Reported measurements

According to lab measurements, ZnO (zincite, 298 K) has a formation enthalpy of -350.46 kJ/mol.
In the laboratory, Cs2WBr6 (298 K) shows a formation enthalpy of -1132 kJ/mol.
According to lab measurements, GeO2 (hexagonal, 298 K) has a formation enthalpy of -552.3 kJ/mol.
In the laboratory, S (monoclinic, relative to rhombic sulfur) shows a formation enthalpy of 0.377 kJ/mol.
According to lab measurements, CaMg2 has a formation enthalpy of -39.3 kJ/mol.
According to lab measurements, TiO2 (anatase, 298 K) has a formation enthalpy of -933.03 kJ/mol.
According to lab measurements, C (diamond, 298 K) has a formation enthalpy of 1.86 kJ/mol.
According to lab measurements, VC (Fm-3m, NaCl type) has a formation enthalpy of -101.9 kJ/mol.